Measured properties

- BaAl2Si3O10(H2O)4 (P-421m, at 589 nm, edingtonite, tetragonal, natural mineral, Ice River, minor K, Na, greatest principal value): refractive index (experimental) 1.545
- MgF2 (film): refractive index (experimental) 1.42
- NaLiSi2O5(H2O)2 (C2/c, at 589 nm, silinaite, middle principal value): refractive index (experimental) 1.516
- Bi (at 630 nm, bulk metal): refractive index (experimental) 2.07
- CaAl2Si3O10(H2O)3 (at 589 nm, scolecite, average for natural mineral, middle principal value): refractive index (experimental) 1.518
- HgS (at 5300 nm, along c, 293 K): refractive index (experimental) 2.88
- NH4H2AsO4 (at 656.3 nm, along c): refractive index (experimental) 1.518
- LiInSe2 (at 1000 nm, as-grown crystal, n_Z, greatest principal value): refractive index (experimental) 2.3486
- MgAl6O10 (at 589 nm, spinel, synthetic): refractive index (experimental) 1.7266
- Al2O3 (at 589 nm, corundum, white sapphire, least principal value): refractive index (experimental) 1.76
- Be3Al2(SiO3)6 (at 589 nm, middle principal value): refractive index (experimental) 1.602
- AgGaS2 (at 600 nm, in the basal plane, 293 K): refractive index (experimental) 2.5748
- SbSI (middle principal value): refractive index (experimental) 3.2
- MgAl2O4 (Fd-3m, at 589 nm, spinel, artificial): refractive index (experimental) 1.719
- GaAs (at 10000 nm): refractive index (experimental) 3.2774
- SiO2 (amorphous, at 587.6 nm, fused silica, flame fused quartz, Type II): refractive index (experimental) 1.4586
- CaF2 (infrared optical material): refractive index (experimental) 1.3
- Al2(SO4)(OH)4(H2O)5 (at 589 nm, meta-aluminite, middle principal value): refractive index (experimental) 1.512
- Ca2Al2SiO7 (P-421m, at 589 nm, gehlenite, synthetic, in the basal plane): refractive index (experimental) 1.669
- GaSb (at 10600 nm): refractive index (experimental) 3.84
- Mn(OH)2 (at 589 nm, trigonal, in the basal plane, 298 K): refractive index (experimental) 1.723
- Zn3(PO4)2(H2O)4 (Pnma, at 589 nm, hopeite, Rhodesia, 2V 37 deg, middle principal value): refractive index (experimental) 1.598
- Mg(OH)2 (at 589 nm, brucite, along extraordinary): refractive index (experimental) 1.585
- K2SeO4 (at 589 nm, least principal value): refractive index (experimental) 1.5352